Laboratory data

Researchers measured CaF2 (Fm-3m, fluorite) and found that its Vickers hardness is 189 kgf/mm².

When Ta2O5 (orthorhombic) is measured, the Vickers hardness is 1400 kgf/mm².

Researchers measured Ni (polycrystal, annealed bulk) and found that its Vickers hardness is 80 kgf/mm².

When TaN (hexagonal) is measured, the Vickers hardness is 1220 kgf/mm².

Researchers measured USn0.2Ni4.8 (microhardness) and found that its Vickers hardness is 568 kgf/mm².

When FeAs2 (löllingite, natural mineral, 100 g load, parallel to elongation) is measured, the Vickers hardness is 825 kgf/mm².

When FeAsS (P21/c, (001) face, arsenopyrite, 100 g load) is measured, the Vickers hardness is 1080 kgf/mm².

Researchers measured B4C (ceramic, HV0.1 load) and found that its Vickers hardness is 3200 kgf/mm².

When Yb (polycrystal, as cast, 298 K) is measured, the Vickers hardness is 21 kgf/mm².

When Si3N4 (ceramic, hot-pressed, 0.5 kg load) is measured, the Vickers hardness is 1690 kgf/mm².

When TiB2 (P6/mmm, C32 hexagonal) is measured, the Vickers hardness is 3400 kgf/mm².

When VB2 (P6/mmm, AlB2 type) is measured, the Vickers hardness is 2800 kgf/mm².

When Pt0.941Cu0.059 (2 wt% solute, solution-treated and water-quenched) is measured, the Vickers hardness is 86 kgf/mm².

Researchers measured (Co85.5Nb14.5)90B10 (amorphous) and found that its Vickers hardness is 900 kgf/mm².

When PtCo (cold-worked 90%, then ordered by annealing at 700-800 C) is measured, the Vickers hardness is 310 kgf/mm².

Researchers measured Pd (face-centered cubic, annealed) and found that its Vickers hardness is 50 kgf/mm².

Researchers measured HfN (Fm-3m, NaCl type) and found that its Vickers hardness is 2000 kgf/mm².

Researchers measured Cu (film, electroplated copper test block, 50 gf load) and found that its Vickers hardness is 116 kgf/mm².

When Re (P63/mmc, polycrystal, hcp, annealed, surface hardness) is measured, the Vickers hardness is 200 kgf/mm².

Researchers measured ZrB2 (film, boride layer grown by boriding the metal) and found that its Vickers hardness is 2250 kgf/mm².

When MgO is measured, the Vickers hardness is 750 kgf/mm².

Researchers measured TiN (Fm-3m, rock salt) and found that its Vickers hardness is 1900 kgf/mm².

When Fe3C (approximate value) is measured, the Vickers hardness is 860 kgf/mm².

When Pb (soft, 293 K) is measured, the Vickers hardness is 5 kgf/mm².

Researchers measured Ca3Al2(SiO4)3 (grossular) and found that its Vickers hardness is 1190 kgf/mm².

When W ((110) face, 300 g load, zone melted) is measured, the Vickers hardness is 383 kgf/mm².

Researchers measured Y3Al5O12 (Ia-3d, (111) face, garnet) and found that its Vickers hardness is 1700 kgf/mm².

Researchers measured USi2 (I41/amd, ThSi2 type) and found that its Vickers hardness is 700 kgf/mm².

When Pb is measured, the Vickers hardness is 6 kgf/mm².

Researchers measured TiB2 (film, hexagonal TiB2, r.f. plasma CVD film, HV0.02, poorly crystallised, under 1 at.% Cl) and found that its Vickers hardness is 2500 kgf/mm².

Researchers measured Ni0.793W0.207 (film, as-electrodeposited, nanocrystalline, 3.0 nm grains) and found that its Vickers hardness is 635 kgf/mm².

Researchers measured Th (fcc, purified by electrotransport) and found that its Vickers hardness is 27 kgf/mm².